YC was studied experimentally, and its Seebeck coefficient equals -34.6 μV/K.

Na0.7CoO2 (300 K) was studied experimentally, and its Seebeck coefficient equals 100 μV/K.

ThN (high-density zone-melted, interpolated between measurements, 200 K) was studied experimentally, and its Seebeck coefficient equals 0.3 μV/K.

As measured, V5Al8 is found to have a Seebeck coefficient of 0 μV/K.

As measured, RhSb3 (Im-3, 5e+18 carriers per cm³, skutterudite, p-type, 280 K) is found to have a Seebeck coefficient of 95 μV/K.

As measured, V (100 K) is found to have a Seebeck coefficient of 2.9 μV/K.

Rb (273 K) was studied experimentally, and its Seebeck coefficient equals -10.2 μV/K.

As measured, Nb (100 K) is found to have a Seebeck coefficient of 1.05 μV/K.

Cr (polycrystal, 900 K) was studied experimentally, and its Seebeck coefficient equals 19 μV/K.

As measured, Cr3Si is found to have a Seebeck coefficient of 16.6 μV/K.

Dy (100 K) was studied experimentally, and its Seebeck coefficient equals -4.1 μV/K.

MnSi1.75 (p-type, undoped, typically 2.0-2.5e21 holes per cm3 at room temperature, along c, 800 K) was studied experimentally, and its Seebeck coefficient equals 250 μV/K.

Os (older Pb reference scale, 200 K) was studied experimentally, and its Seebeck coefficient equals -4 μV/K.

Bi (approximate minimum, measured 49 deg from trigonal axis, RRR=190, 0.28 K) was studied experimentally, and its Seebeck coefficient equals -0.4 μV/K.

Ba8Al14Si31 (1e+21 carriers per cm³, 400 K) was studied experimentally, and its Seebeck coefficient equals -68 μV/K.

Ru (300 K) was studied experimentally, and its Seebeck coefficient equals -1.4 μV/K.

NbS1.6 was studied experimentally, and its Seebeck coefficient equals 5.1 μV/K.

As measured, Na (273 K) is found to have a Seebeck coefficient of -5.4 μV/K.

As measured, Ni3Al (polycrystal, annealed, residual resistivity 2.44 uohm cm, 300 K) is found to have a Seebeck coefficient of 5 μV/K.

Na0.005K0.005Sn0.99Se (polycrystal, 7.2e+19 carriers per cm³, p-type, perpendicular to pressing direction, 773 K) was studied experimentally, and its Seebeck coefficient equals 374.7 μV/K.

As measured, W (100 K) is found to have a Seebeck coefficient of -4.4 μV/K.

Al65Cu20Ru15 (icosahedral quasicrystal, 298 K) was studied experimentally, and its Seebeck coefficient equals 27 μV/K.

Cr23C6 was studied experimentally, and its Seebeck coefficient equals 2.76 μV/K.

As measured, Pd (73 K) is found to have a Seebeck coefficient of 3.96 μV/K.

Yb0.47Fe0.38Co3.62Sb12.4 (Im-3, 2.2e+21 carriers per cm³, filled skutterudite, n-type, 300 K) was studied experimentally, and its Seebeck coefficient equals -115.9 μV/K.

Th (1000 K) was studied experimentally, and its Seebeck coefficient equals -14.3 μV/K.

As measured, W (1400 K) is found to have a Seebeck coefficient of 19.6 μV/K.

Cd (along c, 273 K) was studied experimentally, and its Seebeck coefficient equals -0.04 μV/K.

InGaZn2O5 (amorphous, film, 1.4e+20 carriers per cm³, n-type, nominal target composition, film Zn content differs, 298 K) was studied experimentally, and its Seebeck coefficient equals -62 μV/K.

As measured, Cu2SnTe3 (metallic, 298 K) is found to have a Seebeck coefficient of 30 μV/K.

As measured, NiSi2 is found to have a Seebeck coefficient of 7 μV/K.

Cu2GeTe3 (metallic, 298 K) was studied experimentally, and its Seebeck coefficient equals 10 μV/K.